Experimental results

| compound | reflectance [%], measured |
|---|---|
| Cu (at 10000 nm, polished or electroplated surface, near-normal incidence) | 98.4 |
| Ag3SbS3 (R3c, at 640 nm, pyrargyrite, R1, lower of two polarised reflectances) | 24.4 |
| FeCr2O4 (Fd-3m, at 600 nm, chromite) | 12 |
| Pd (polished ore mineral, visible light, rounded) | 70 |
| Cu (film, at 1938 nm) | 97.6 |
| Si (at 620 nm, mainly polished surfaces, 298 K) | 34.8 |
| Pd6SnTe2 (I4/mmm, at 650 nm, kojonenite, natural grain, Ro, in the basal plane) | 63.9 |
| FeS2 (at 470 nm, pyrite, natural mineral) | 46.5 |